Experimental results

According to lab measurements, SeS2N2Cl2 has a unit cell of a = 10.447 Å, b = 9.259 Å, c = 13.529 Å.
In the laboratory, KMgAsO4(H2O)6 (struvite type) shows a unit cell of a = 6.99 Å, b = 6.22 Å, c = 11.26 Å.
In the laboratory, Gd(Fe0.33Al0.67)12 (I4/mmm, ThMn12 type) shows a unit cell of a = 8.74 Å, c = 5.05 Å.
According to lab measurements, Na3LaSi6O15(H2O)2 (sazhinite-(La)) has a unit cell of a = 7.415 Å, b = 15.515 Å, c = 7.164 Å.
In the laboratory, GdCu2Ge2 (I4/mmm, CeAl2Ga2 type) shows a unit cell of a = 4.057 Å, c = 10.248 Å.
In the laboratory, Tl2Ba2Ca3Cu4O12 (2234, body-centered tetragonal) shows a unit cell of a = 3.85 Å, c = 42 Å.
In the laboratory, LaAl3 (P63/mmc, hexagonal, Mg3Cd type) shows a unit cell of a = 6.662 Å, c = 4.609 Å.
In the laboratory, FeSi2 (β) shows a unit cell of a = 9.879 Å.
In the laboratory, SrFe0.25Ti0.75O3 (powder, cubic perovskite, annealed in nitrogen, 298 K) shows a unit cell of a = 3.909 Å.
In the laboratory, Ba(Ca0.5W0.5)O3 ((NH4)3FeF6 type) shows a unit cell of a = 8.39 Å.
In the laboratory, CaMn3Fe2(PO4)4(OH)2(H2O)8 (jahnsite-(CaMnMn), P2/a setting) shows a unit cell of a = 14.887 Å, b = 7.152 Å, c = 9.966 Å.
According to lab measurements, Pd3Pb2 (P63mc, plumbopalladinite) has a unit cell of a = 4.47 Å, c = 5.719 Å.
According to lab measurements, Pb(UO2)(TeO3)2 (moctezumite) has a unit cell of a = 7.82 Å, b = 7.07 Å, c = 13.84 Å.
According to lab measurements, Ti3In2 (P4/mmm, L1_0 (AuCu type), 298 K) has a unit cell of a = 4.203 Å, c = 4.238 Å.
According to lab measurements, Ni (cubic, 300 K) has a unit cell of a = 3.52 Å.
According to lab measurements, KCrS2 (R-3m, CsCl2I type) has a unit cell of a = 3.618 Å, c = 21.16 Å.
According to lab measurements, LiHg3 (P63/mmc, Ni3Sn type, hexagonal) has a unit cell of a = 6.253 Å, c = 4.804 Å.
According to lab measurements, Lu(Rh0.85Ru0.15)4B4 (I41/acd, LuRu4B4 type) has a unit cell of a = 7.445 Å, c = 14.837 Å.
In the laboratory, SrZn13 (Fm-3c, NaZn13 type (D2_3)) shows a unit cell of a = 12.22 Å.
In the laboratory, K2S (Fm-3m, C1 (fluorite or antifluorite type)) shows a unit cell of a = 7.38 Å.
In the laboratory, GeS2 (α, monoclinic) shows a unit cell of a = 11.445 Å, b = 16.09 Å, c = 6.709 Å.
According to lab measurements, NaLiAl2(Al2Si2O10)(OH)2 (ephesite-2A, triclinic cell) has a unit cell of a = 5.123 Å, b = 8.872 Å, c = 19.307 Å.
According to lab measurements, Ce3Cl(SiS4)2 (monoclinic) has a unit cell of a = 15.594 Å.
According to lab measurements, UO2 (Fm-3m, fluorite) has a unit cell of a = 5.481 Å.
According to lab measurements, Ti2FeRu2Rh3B2 (P4/mbm, 298 K) has a unit cell of a = 9.179 Å, c = 2.953 Å.
According to lab measurements, PbSO4 (orthorhombic) has a unit cell of a = 6.93 Å, b = 8.45 Å, c = 5.38 Å.
In the laboratory, SiO2 (tridymite) shows a unit cell of a = 18.494 Å, b = 4.991 Å, c = 25.832 Å.
In the laboratory, KC60 (Fm-3m, rock salt) shows a unit cell of a = 14.07 Å.
In the laboratory, La0.6Sr0.4MnO2.5 (brownmillerite) shows a unit cell of a = 5.42 Å, b = 16.622 Å, c = 5.517 Å.
In the laboratory, La0.6Sr0.4FeO2.804 (powder, air-quenched from 1500 C, nearly cubic, hexagonal axes, 298 K) shows a unit cell of a = 5.535 Å, c = 13.553 Å.
According to lab measurements, SrRuO3 (powder, orthorhombic perovskite, 298 K) has a unit cell of a = 5.57 Å, b = 5.532 Å, c = 7.847 Å.
In the laboratory, SbTeI (monoclinic) shows a unit cell of a = 13.701 Å, b = 4.242 Å, c = 9.2 Å.